Measured properties

composition & method & superconducting temperature [K] \\
\hline
Bi2Sr1.9La0.1CuO6 (overdoped, p about 0.20) & experiment & 17.6 \\
UCoGe (Pnma) & experiment & 0.6 \\